{"formula": "SiC (F-43m, zincblende)", "source": "measured", "temperature slope of the gap [meV/K]": -0.3}